Experimental results

Researchers measured InP (F-43m, zincblende, along [111]) and found that its longitudinal speed of sound is 5.23 km/s.
Researchers measured KMg3AlSi3O10(OH)2 (phlogopite, sample of density 2.80 g/cm3, along [100]) and found that its longitudinal speed of sound is 7.94 km/s.